Gap
- CaMnBi2: 0 eV
- Mn2O3: 0.45 eV
- MnAl6: 0 eV
- NaSn0.5Mn0.5S2: 0.7 eV